Reported measurements

Researchers measured MgO (ceramic, 93.3% dense, 298 to 673 K) and found that its linear thermal expansion coefficient is 13 10⁻⁶/K.

When ZrSiO4 (I41/amd, ceramic, zircon, mean up to 1500 C) is measured, the linear thermal expansion coefficient is 5.3 10⁻⁶/K.

When ThS (1123 to 1673 K) is measured, the linear thermal expansion coefficient is 12 10⁻⁶/K.

When NbB2 (mean coefficient, along a) is measured, the linear thermal expansion coefficient is 7.32 10⁻⁶/K.

Researchers measured Ni71Al21Fe8 (1273 to 1473 K) and found that its linear thermal expansion coefficient is 21 10⁻⁶/K.

Researchers measured Zr2P2WO12 (ceramic, orthorhombic, 97% dense, sintered with 0.5-1.0 wt% MgO, 303 to 873 K) and found that its linear thermal expansion coefficient is -3.4 10⁻⁶/K.

When HfC (Fm-3m, rock salt) is measured, the linear thermal expansion coefficient is 6.3 10⁻⁶/K.

When Mn (cubic, 273 to 373 K) is measured, the linear thermal expansion coefficient is 22.8 10⁻⁶/K.

Researchers measured Cu3Sn and found that its linear thermal expansion coefficient is 18.2 10⁻⁶/K.

When W (Im-3m, bcc, 300 K) is measured, the linear thermal expansion coefficient is 4.6 10⁻⁶/K.

When ZrSiO4 (zircon, 293 to 1273 K) is measured, the linear thermal expansion coefficient is 4 10⁻⁶/K.

Researchers measured AlN (ceramic, hot pressed) and found that its linear thermal expansion coefficient is 5.6 10⁻⁶/K.

When Rb (table's 0-100 C range extends above melting point) is measured, the linear thermal expansion coefficient is 90 10⁻⁶/K.

Researchers measured SiO2 (polycrystal, β, 873 to 1273 K) and found that its linear thermal expansion coefficient is -1.2 10⁻⁶/K.

When Fe3Si (Fm-3m, BiF3 type) is measured, the linear thermal expansion coefficient is 11 10⁻⁶/K.

When Pu (β, along [10-1], 366 to 463 K) is measured, the linear thermal expansion coefficient is 94 10⁻⁶/K.

Researchers measured Ti3(Ge0.5Si0.5)C2 (323 to 1473 K) and found that its linear thermal expansion coefficient is 9.3 10⁻⁶/K.

When SrWO4 (I41/a, scheelite, along c) is measured, the linear thermal expansion coefficient is 27.3 10⁻⁶/K.

Researchers measured MgF2 (ceramic, hot-pressed, 298 to 673 K) and found that its linear thermal expansion coefficient is 11.9 10⁻⁶/K.

When ZrSi2 (293 to 1343 K) is measured, the linear thermal expansion coefficient is 8.6 10⁻⁶/K.

Researchers measured Al2O3 (possibly elevated) and found that its linear thermal expansion coefficient is 8.1 10⁻⁶/K.

Researchers measured GaAs (100 K) and found that its linear thermal expansion coefficient is 2.05 10⁻⁶/K.

When Mo3Si (Pm-3n, A15, 298 to 1273 K) is measured, the linear thermal expansion coefficient is 6.98 10⁻⁶/K.

When TiC (fcc) is measured, the linear thermal expansion coefficient is 7.42 10⁻⁶/K.